| composition | Vickers hardness [GPa], experimental |
|---|---|
| Cu | 0.369 |
| Re (hcp, Meyer hardness, 1.08 HV, load about 2 N) | 3.024 |